Laboratory data

## Zr (β, for Be, 1188 to 1573 K)
Measured results
diffusion prefactor D0: 0.083 cm²/s

## Pb (0.12 at% Ag, for Ag, 493 to 558 K)
Measured results
diffusion prefactor D0: 0.074 cm²/s